V2O5 (film) | experimental | unit cell c = 3.55 Å
Nb3Sb (cubic) | experimental | unit cell a = 5.262 Å
Na2KMgAl5Si31O72(H2O)18 (ferrierite) | experimental | unit cell a = 18.886 Å, b = 14.182 Å, c = 7.47 Å
Mo4O11 (orthorhombic (gamma-oxide)) | experimental | unit cell a = 24.4 Å, b = 5.45 Å, c = 6.7 Å
FeAl2(PO4)2(OH)2(H2O)6 (vauxite) | experimental | unit cell a = 9.142 Å
Fe3O4 (Fd-3m, powder, spinel, crystallite size 95 nm) | experimental | unit cell a = 8.396 Å
(La0.20Sm0.20Dy0.21Er0.20Nd0.19)2O3 (powder, B-type (monoclinic, Sm2O3 type), splat quenched from melt, 298 K) | experimental | unit cell a = 14.245 Å, b = 3.615 Å, c = 8.857 Å
V30Fe10Ti33Cr27 (Im-3m, bcc) | experimental | unit cell a = 3.032 Å
Zn(NH3)6I2 (J1_1 type) | experimental | unit cell a = 10.98 Å
SiO2 (β-cristobalite, cubic high-temperature form) | experimental | unit cell a = 7.14 Å
In (I4/mmm, A6, four-atom face-centred tetragonal cell) | experimental | unit cell a = 4.6 Å, c = 4.95 Å
Ba0.9Ca0.1Ti2O5 (polycrystal) | experimental | unit cell a = 16.877 Å, b = 3.923 Å, c = 9.387 Å
C28Ca(NH3)4 (graphite intercalation compound, stacking repeat distance) | experimental | unit cell c = 9.95 Å
Li0.95Mn2.04O4 (Fd-3m, spinel) | experimental | unit cell a = 8.236 Å
Tl2Te3 (monoclinic) | experimental | unit cell a = 13.5 Å, b = 6.5 Å, c = 7.9 Å
Nd6Ge3S14 (hexagonal, Dy6Ge2.5S14 type) | experimental | unit cell a = 10.18 Å, c = 5.76 Å